Values from experiment

composition	optical gap (lab-measured) [eV]
CdS (film, substrate at 120 C or higher)	2.41
(TaSe4)2I (charge density wave state, full gap 2Delta, optical conductivity)	0.25
In2O3 (film, direct allowed, 74.3 nm thick, O2 pressure 7E-5 mbar, annealed at 300 C, Tauc plot)	3.63
Zn2In2S5 (hexagonal, from fundamental absorption edge, 300 K)	2.5
Cu2ZnSiS4 (powder, β, approximate, edge from α/β mixture, diffuse reflectance)	3.2
Zn(OH)F (indirect transition assumed, UV-Vis Tauc plot, 298 K)	3.25
AgGaGeS4 (100 K)	3.01
Zn0.99Co0.01O (P63mc, film, wurtzite, sol-gel dip-coated, 1 at.% Co, UV-Vis spectroscopy)	3.2
CdSe0.65Te0.35 (film, approximate effective gap, n-type polycrystalline painted film, photoelectrode spectral response)	1.45
Sn1.11S (Pnma, film, herzenbergite, orthorhombic, direct Tauc plot; sulfur-deficient film heated at 300 C, Tauc plot)	1.49
SnS (film, cubic, chemical bath deposited, highest bath temperature)	1.68
Si (amorphous, film, hydrogenated (a-Si:H), approximate)	1.7